Values from experiment

## GaSb (F-43m, zincblende, with AlSb, GaSb's edge is higher, 295 K)
Experimental results
size of the valence band offset: 0.41 eV

## InSb ((110) face, amorphous Si on InSb(110), with Si)
Experimental results
size of the valence band offset: 0 eV